Experimental results

composition	saturation moment per atom (experimental) [μB]
Mg1.5FeTi0.5O4 (Fd-3m, polycrystal, spinel, quenched from 1200 C)	0.13
Mn1.3V1.7O4 (Fd-3m, spinel)	0.2
Gd5Si1.72Ge2.28 (monoclinic, in 5.6 T field, 4.5 K)	4.14
Na2Fe2F7 (weberite-derived)	0.0682
La0.6Sr0.4MnO3 (4.2 K)	0.68
Eu4Au (amorphous, splat-cooled foil, 4.2 K)	5.12
Dy3Co11B4 (P6/mmm)	1.046
Co2CrAl (approximate value, sample possibly site-disordered)	0.325
CdCr2Se4 (extrapolated to 0 K, 0 K)	0.857
Fe (α, bcc, low temperature)	2.2
Cr2Ge2Te6 (film, rhombohedral, 36 nm film, along c, 10 K)	0.48
Co2MnGe	1.27
Er1.6Pr0.4Co13Fe4 (P63/mmc, Th2Ni17 type, 4.2 K)	1.051
NpAl2 (Laves)	0.467
DyCo3B2 (extrapolated to 14 T, 5 K)	1.48
(Fe0.6Ni0.4)4N (Pm-3m, powder, γ' perovskite-type, 80 K)	1.26
GdCo11.5Fe0.5B6	0.0684
Tb2Co14BH2.1 (at 2 T, 4.2 K)	0.173
Ni0.9Cr0.1 (average moment, in 57.3 kOe, 4.2 K)	0.095
Ho2Fe17C2.5 (P63/mmc, Th2Ni17 type, C content approximate, 4.2 K)	0.814
Gd2Fe14B (tetragonal R2Fe14B, 300 K)	1.02
Co (hexagonal)	1.72
Y3Fe5O12 (garnet, 0 K)	0.242
LiTbF4 (scheelite, 4.2 K)	1.48
Ni2Mn1.44In0.56 (at 5 T, martensitic state, 5 K)	0.36
Pr2Co14Mn3 (77 K)	1.46
MnFe1.5Cr0.5O4 (spinel, 4 K)	0.247
TmIr2 (Fd-3m, MgCu2 type, 0 K)	1
Y2Fe14B (4.2 K)	1.79
LaFeO3 (Pnma, orthorhombic perovskite, weak ferromagnetic moment of canted antiferromagnet)	0.0088
Co (film, fcc, 2 ML film, Ag/Co/Ag(001), 5 K)	2.05
Fe4N (absolute saturation, 0 K)	1.78